Experiment gives Pb a heat of fusion of 4.9 kJ/mol.

Experiments find that KOH has a heat of fusion of 8.6 kJ/mol.

Experiment gives BaI2 a heat of fusion of 27 kJ/mol.

Experiment gives Xe (solid) a heat of fusion of 2.3 kJ/mol.